Values from experiment

formula & method & Vickers hardness [GPa] \\
\hline
HfB2 & experiment & 29 \\
TiB2 (film, approximate composition, DC magnetron sputtered, 5 um on WC/Co, 0.5 N load) & experiment & 34 \\
Si3N4 (ceramic, commercial sintered grade SN282, 298 K) & experiment & 15.3 \\
Si3N4 & experiment & 33.4 \\
Dy (α, hexagonal) & experiment & 0.54 \\
Fe83B17 (amorphous, Meyer hardness, 1.08 HV) & experiment & 10.044 \\
WC (ceramic) & experiment & 18 \\
Na3.125Zr1.75Sc0.125Ge0.125Si2PO12 (NASICON) & experiment & 5 \\
Co4Sb12 (polycrystal, skutterudite, hot-pressed) & experiment & 3.35 \\
Rh (99.6% pure, vacuum annealed 1.5 h at 1600 C, 673 K) & experiment & 1.01 \\
InP ((100) face, n-type, Sn-doped, load 0.05 N) & experiment & 3.49 \\
Al (polycrystal, Meyer hardness (projected area), 99.98% purity) & experiment & 0.173 \\